Measured properties

When Al22.667O28N4 (ALON, typical composition x = 1, 300 to 473 K) is measured, the linear thermal expansion coefficient is 5.8 10⁻⁶/K. When SiO2 (in the basal plane, 273 to 353 K) is measured, the linear thermal expansion coefficient is 13.37 10⁻⁶/K.